Measured properties

As measured, Ag0.9693Mg0.0307 (298 K) is found to have a density of 10 g/cm³.